{"formula": "Sm3Fe24Cr5 (Fe site type 4, for Fe, 4.2 K)", "source": "experimental", "hyperfine field [T]": 16.1}
{"formula": "Fe3O3.995 (powder, magnetite, tetrahedral Fe3+ site, slightly oxygen-deficient, for Fe, 573 K)", "source": "experimental", "hyperfine field [T]": 40.8}
{"formula": "BaFe12O19 (ceramic, 2a octahedral site, for Fe)", "source": "experimental", "hyperfine field [T]": 50.79}
{"formula": "TmAl2 (low temperature, electronic ground state only, for Tm)", "source": "experimental", "hyperfine field [T]": 549}
{"formula": "Eu1.85Sr0.15Cu0.99Fe0.01O4 (polycrystal, T', D site (interstitial oxygen), from relaxation lineshape, for Fe, 4.2 K)", "source": "experimental", "hyperfine field [T]": 45}
{"formula": "Fe (bcc, for Fe, 298 K)", "source": "experimental", "hyperfine field [T]": 33.062}
{"formula": "FeSn (P6/mmm, B35, for Fe, 77 K)", "source": "experimental", "hyperfine field [T]": 15.2}
{"formula": "Y2Fe17 (P63/mmc, Th2Ni17 type, 12k site, averaged over subspectra, for Fe, 85 K)", "source": "experimental", "hyperfine field [T]": 26.5}
{"formula": "SrFe12O19 (M-type hexaferrite, 4f1 tetrahedral site, for Fe, 298 K)", "source": "experimental", "hyperfine field [T]": 49.6}
{"formula": "Ni (dilute Fe-57 impurity in Ni foil, extrapolated to 0 K, for Fe, 0 K)", "source": "experimental", "hyperfine field [T]": 28}
{"formula": "Fe3O4 (magnetite, A-site, stoichiometric, no applied field, for Fe, 300 K)", "source": "experimental", "hyperfine field [T]": 49.8}
{"formula": "BaFe11.5Mn0.5O19 (powder, hexaferrite, 4f2 site, for Fe, 300 K)", "source": "experimental", "hyperfine field [T]": 51.1}